Task: give the experimental result for Cu (mean, from total elongation 0-100 °C, 273 to 373 K).
Answer: linear thermal expansion coefficient 16 10⁻⁶/K

Q: What linear thermal expansion coefficient has been measured for Ce2O3 (298 to 1273 K)?
A: 8.6 10⁻⁶/K.

Q: What linear thermal expansion coefficient has been measured for AgGaS2 (I-42d, powder, chalcopyrite, along a, 301 K)?
A: 8.9 10⁻⁶/K.

Q: What linear thermal expansion coefficient has been measured for ZrC (1473 K)?
A: 7.3 10⁻⁶/K.

Task: give the experimental result for Pr0.2Ce0.75Gd0.05O2 (Fm-3m, fluorite, oxygen-deficient (O2-delta)).
Answer: linear thermal expansion coefficient 13 10⁻⁶/K

Task: give the experimental result for Mg2Si2O6 (protoenstatite, mean, above 1087 C, along c).
Answer: linear thermal expansion coefficient 24 10⁻⁶/K

Q: What linear thermal expansion coefficient has been measured for BeO (700 K)?
A: 7 10⁻⁶/K.

Task: give the experimental result for Fe3Pt (Invar alloy, 75Fe-25Pt, cubic, 298 K).
Answer: linear thermal expansion coefficient -30 10⁻⁶/K

Task: give the experimental result for BaZr0.8Y0.2O3 (cubic perovskite, oxygen-deficient O3-y, 290 to 1200 K).
Answer: linear thermal expansion coefficient 8.8 10⁻⁶/K

Q: What linear thermal expansion coefficient has been measured for CuCo2O4 (spinel, 1073 K)?
A: 11 10⁻⁶/K.

Q: What linear thermal expansion coefficient has been measured for Ti (P63/mmc, hcp)?
A: 8.3 10⁻⁶/K.

Task: give the experimental result for Mg (293 to 773 K).
Answer: linear thermal expansion coefficient 29 10⁻⁶/K

Task: give the experimental result for Al2O3.
Answer: linear thermal expansion coefficient 4.4 10⁻⁶/K

Task: give the experimental result for Al2O3 (polycrystal, 273 to 1500 K).
Answer: linear thermal expansion coefficient 8.3 10⁻⁶/K

Task: give the experimental result for Se (313 K).
Answer: linear thermal expansion coefficient 37 10⁻⁶/K

Task: give the experimental result for Al23O27N5 (ceramic, AlON, 303 to 473 K).
Answer: linear thermal expansion coefficient 5.8 10⁻⁶/K